Task: give the experimental result for HgMg3 (P63/mmc, AsNa3 type).
Answer: superconducting temperature 0.17 K